Task: give the experimental result for Nb2AlC (polycrystal, average of annealed samples, probably slightly Al-poor).
Answer: unit cell a = 3.107 Å, c = 13.888 Å

Q: What unit cell has been measured for TaC0.03 (α, cubic)?
A: a = 3.305 Å.

Task: give the experimental result for HgBa2CaCu2O6 (film, Hg-1212, a-axis film on LaAlO3).
Answer: unit cell a = 3.86 Å

Task: give the experimental result for LaFe0.97Zr0.03O3 (powder, orthorhombic perovskite, 298 K).
Answer: unit cell a = 5.586 Å, b = 7.859 Å, c = 5.562 Å

Q: What unit cell has been measured for Fe3O4 (Fd-3m, magnetite, stoichiometric composition)?
A: a = 8.397 Å.

Q: What unit cell has been measured for Mg2VO4 (Fd-3m, spinel)?
A: a = 8.36 Å.

Task: give the experimental result for Fe (Fm-3m, γ (fcc), high-temperature phase, stable 911-1388 °C).
Answer: unit cell a = 3.646 Å

Q: What unit cell has been measured for Fe3C (cementite)?
A: a = 4.518 Å, b = 5.069 Å, c = 6.736 Å.